Ga2Te3
Band-gap energy: 1.1 eV

CsGaSnS4
Band-gap energy: 3.02 eV